By experiment, one obtains for Rh (99.6% purity, vacuum annealed 1.5 h at 1600 C, 673 K) a Vickers hardness of 103 kgf/mm².
By experiment, one obtains for Al2O3 (ceramic, 2 kg load, alumina matrix containing 10 vol% WC-Co inclusions, sintered at 1450 C) a Vickers hardness of 1866 kgf/mm².
Measurements on Ni0.793W0.207 (polycrystal, fcc, nanocrystalline electrodeposit, annealed, grain size about 9 nm, maximum value, 298 K) yield a Vickers hardness of 950 kgf/mm².
By experiment, one obtains for B (R-3m, beta-rhombohedral) a Vickers hardness of 5000 kgf/mm².
Measurements on W (polycrystal, selective laser melted, 98.5% dense, 0.05 kgf load) yield a Vickers hardness of 461 kgf/mm².
Measurements on CrSi2 (hexagonal, HV 0.1) yield a Vickers hardness of 1150 kgf/mm².
Measurements on Zn (film, electrodeposited coating, typical value) yield a Vickers hardness of 80 kgf/mm².
By experiment, one obtains for Al30.5Co16Cr18.5Fe16.5Mn5Ni13.5 (nominal composition) a Vickers hardness of 522 kgf/mm².
Measurements on V yield a Vickers hardness of 55 kgf/mm².
Measurements on Mg17Al12 (573 K) yield a Vickers hardness of 13 kgf/mm².
By experiment, one obtains for CrN (film, ion-plated hard coating) a Vickers hardness of 2400 kgf/mm².
Measurements on Mo0.947Re0.053 (186 K) yield a Vickers hardness of 226 kgf/mm².
By experiment, one obtains for Fe3O4 (298 K) a Vickers hardness of 540 kgf/mm².
By experiment, one obtains for (Co85.5Nb14.5)95B5 (amorphous) a Vickers hardness of 800 kgf/mm².
Measurements on MnO(OH) (manganite, natural mineral, mean of reported values) yield a Vickers hardness of 565 kgf/mm².
By experiment, one obtains for In a Vickers hardness of 1 kgf/mm².
Measurements on Mo3Si (cubic, HV 0.1) yield a Vickers hardness of 1310 kgf/mm².
Measurements on Bi2S3 (bismuthinite, natural mineral, 100 g load) yield a Vickers hardness of 107 kgf/mm².
By experiment, one obtains for Mo (polycrystal, microhardness, sheet rolled 80% then annealed 2 h at 1000 C) a Vickers hardness of 207.82 kgf/mm².
By experiment, one obtains for Pd (99.99% pure, vacuum annealed 3 h at 1300 C, 673 K) a Vickers hardness of 46 kgf/mm².
Measurements on BN yield a Vickers hardness of 5000 kgf/mm².
Measurements on Si (substrate, load 0.05 N) yield a Vickers hardness of 1500 kgf/mm².
Measurements on TiC (HV 0.05 microhardness) yield a Vickers hardness of 3000 kgf/mm².
Measurements on VB2 (highest reported value, mostly sintered specimens) yield a Vickers hardness of 2100 kgf/mm².